Values from experiment

[lab-measured] CsMnBr3 (P63/mmc, zero field): Néel temperature = 8.34 K
[lab-measured] Co2SiO4 (Pnma, orthorhombic): Néel temperature = 49 K
[lab-measured] Nd (α): Néel temperature = 19.5 K
[lab-measured] Co0.49Mn0.49Fe0.02: Néel temperature = 375 K